Measured properties

- CuFeO2 (delafossite, 2p3/2, for Fe): core-level binding energy (measured) 711.5 eV
- La0.7Ca0.3MnO3 (3p, Mn3+ component, for Mn): core-level binding energy (measured) 48.2 eV
- As2O3 (3d, for As): core-level binding energy (measured) 46 eV
- Yb2Ti2O7 (4f, ionization energy from vacuum level, lower-energy peak, for Yb): core-level binding energy (measured) 13.7 eV
- SiN1.35 (amorphous, film, Si 2p peak maximum, hydrogenated film, referenced to Ar 2p3/2 set at 242 eV, for Si): core-level binding energy (measured) 101.9 eV
- Sm (5s, for Sm): core-level binding energy (measured) 39 eV
- Pr (4d5/2, for Pr): core-level binding energy (measured) 115 eV
- TiN (film, Ti 2p1/2, fitted component of mixed oxynitrided surface layer, for Ti): core-level binding energy (measured) 460.61 eV
- K2PtCl4 (4f7/2, for Pt): core-level binding energy (measured) 73.2 eV
- KI (3p1/2, for I): core-level binding energy (measured) 931.2 eV
- Ag0.49Au0.51 (4d5/2, for Au): core-level binding energy (measured) 335.1 eV
- Te (3d3/2, surface partly oxidised by air, for Te): core-level binding energy (measured) 582 eV
- Au (4f5/2, for Au): core-level binding energy (measured) 87.7 eV
- Pd (4p3/2, for Pd): core-level binding energy (measured) 50.9 eV
- Yb (5s, for Yb): core-level binding energy (measured) 52.7 eV
- Zn (3s, for Zn): core-level binding energy (measured) 140 eV
- KCl (2p, relative to vacuum level, for Cl): core-level binding energy (measured) 203.5 eV
- NaI (3d5/2, relative to conduction band bottom, for I): core-level binding energy (measured) 620.3 eV
- Nb (4s1/2, for Nb): core-level binding energy (measured) 55 eV
- Ni0.5Mg0.5Fe2O4 (Fd-3m, powder, spinel, Mg 1s, octahedral component, nanocrystalline powder, for Mg): core-level binding energy (measured) 1304.2 eV
- Cs (4d3/2, for Cs): core-level binding energy (measured) 79.8 eV
- WS2 (2p3/2, for S): core-level binding energy (measured) 162.8 eV
- Co2O3 (Co 2p3/2, for Co): core-level binding energy (measured) 779.2 eV
- Ho (4s, for Ho): core-level binding energy (measured) 436 eV
- CaF2 (F 1s, for F): core-level binding energy (measured) 685 eV
- Pb3(CO3)2(OH)2 (4f7/2, precipitate on mixed metal oxide/carbon adsorbent, for Pb): core-level binding energy (measured) 138.4 eV
- Sb (3d3/2, metallic Sb, for Sb): core-level binding energy (measured) 537.6 eV
- NaI (4d5/2, relative to conduction band bottom, for I): core-level binding energy (measured) 50.7 eV
- Ge (3d, for Ge): core-level binding energy (measured) 29.15 eV
- V (2s, for V): core-level binding energy (measured) 626.7 eV
- Ir (4d3/2, for Ir): core-level binding energy (measured) 311.5 eV
- Eu (3s, for Eu): core-level binding energy (measured) 1800 eV